Laboratory data

formula & method & refractive index \\
\hline
NaF (at 10600 nm) & experiment & 1.23 \\
(NH4)4Th(NCS)8(H2O)2 (at 589 nm, greatest principal value) & experiment & 1.74 \\
Nd(NO3)3(H2O)4 (at 589 nm, least principal value) & experiment & 1.409 \\
Al2SiO4F2 (at 589 nm, topaz, natural, blue and colorless, greatest principal value) & experiment & 1.62 \\
Ba5.3Na0.7Nb8.7Ti1.3O30 (along c, 298 K) & experiment & 2.2685 \\
Mo (at 590 nm) & experiment & 3.65 \\
KCl (Fm-3m, at 627.84 nm, rock-salt, 288 K) & experiment & 1.4885 \\
Cu3(CO3)2(OH)2 (at 589 nm, azurite) & experiment & 1.758 \\